Reported measurements

Task: give the experimental result for Ag (atomisation enthalpy at 298 K, from standard state, 298 K).
Answer: cohesive energy 284.9 kJ/mol

Task: give the experimental result for B (standard enthalpy of atomisation).
Answer: cohesive energy 560 kJ/mol

Q: What cohesive energy has been measured for Si (enthalpy of atomization at 298.15 K, 298.15 K)?
A: 455.6 kJ/mol.

Task: give the experimental result for Pb (enthalpy of atomization at 298 K, 298 K).
Answer: cohesive energy 197 kJ/mol

Q: What cohesive energy has been measured for Rb (heat of sublimation)?
A: 86 kJ/mol.

Q: What cohesive energy has been measured for Rh (enthalpy of atomisation at 298.15 K, 298 K)?
A: 558 kJ/mol.

Q: What cohesive energy has been measured for Tm (standard enthalpy of atomisation from the element's standard state, not 0 K energy)?
A: 232 kJ/mol.

Q: What cohesive energy has been measured for Nb (atomisation enthalpy at 298.15 K, 298 K)?
A: 725.9 kJ/mol.

Q: What cohesive energy has been measured for Nd (heat of sublimation)?
A: 328.4 kJ/mol.

Task: give the experimental result for Pr (hexagonal close-packed, sublimation enthalpy, 298 K).
Answer: cohesive energy 374.1 kJ/mol

Q: What cohesive energy has been measured for Ra (atomisation enthalpy at 298 K from standard-state element, 298 K)?
A: 159 kJ/mol.

Q: What cohesive energy has been measured for Tm (hexagonal close-packed, sublimation enthalpy, 298 K)?
A: 243.7 kJ/mol.

Q: What cohesive energy has been measured for Os (standard enthalpy of atomization at 298 K, 298 K)?
A: 787 kJ/mol.

Task: give the experimental result for Se (sublimation enthalpy to atoms at 298 K, 298 K).
Answer: cohesive energy 227.2 kJ/mol

Task: give the experimental result for Rh (Fm-3m, fcc).
Answer: cohesive energy 555.59 kJ/mol

Task: give the experimental result for Cr (standard enthalpy of atomization).
Answer: cohesive energy 397 kJ/mol

Task: give the experimental result for Pr.
Answer: cohesive energy 357 kJ/mol

Task: give the experimental result for Cu (enthalpy of atomisation).
Answer: cohesive energy 337.6 kJ/mol

Task: give the experimental result for W (atomisation enthalpy at 298.15 K, 298 K).
Answer: cohesive energy 849.4 kJ/mol

Q: What cohesive energy has been measured for Au (enthalpy of atomisation at 298 K, 298 K)?
A: 368 kJ/mol.

Task: give the experimental result for Lu (enthalpy of atomisation at 298 K, not 0 K, 298 K).
Answer: cohesive energy 427.6 kJ/mol

Task: give the experimental result for Ca (enthalpy of atomisation).
Answer: cohesive energy 178.2 kJ/mol

Q: What cohesive energy has been measured for V (enthalpy of atomisation at 298 K, 298 K)?
A: 514.6 kJ/mol.

Task: give the experimental result for Se (red, standard sublimation enthalpy to atoms).
Answer: cohesive energy 220 kJ/mol

Q: What cohesive energy has been measured for Cs (enthalpy of atomisation)?
A: 78 kJ/mol.

Task: give the experimental result for Te (heat of atomisation).
Answer: cohesive energy 197 kJ/mol

Task: give the experimental result for U (standard enthalpy of atomisation).
Answer: cohesive energy 533 kJ/mol

Task: give the experimental result for Fe (heat of sublimation at 25 C, 298 K).
Answer: cohesive energy 400 kJ/mol

Q: What cohesive energy has been measured for Co (P63/mmc, hcp)?
A: 423.7 kJ/mol.

Q: What cohesive energy has been measured for Tc (enthalpy of atomization from standard state, 298 K)?
A: 661 kJ/mol.

Task: give the experimental result for Cs (Im-3m, bcc, standard enthalpy of atomisation, 298 K).
Answer: cohesive energy 76.1 kJ/mol

Task: give the experimental result for PbCO3 (298 K).
Answer: cohesive energy 2358.3 kJ/mol